Measured properties

[lab-measured] NH4F (solid): heat of fusion = 12.6 kJ/mol
[lab-measured] Pb (Fm-3m, fcc): heat of fusion = 4.812 kJ/mol
[lab-measured] Ni3S2 (β): heat of fusion = 19.7 kJ/mol
[lab-measured] AsF3: heat of fusion = 10.42 kJ/mol
[lab-measured] Kr (solid): heat of fusion = 1.638 kJ/mol
[lab-measured] GeS: heat of fusion = 21 kJ/mol
[lab-measured] Na4P2O7: heat of fusion = 57.3 kJ/mol
[lab-measured] CsOH: heat of fusion = 7.78 kJ/mol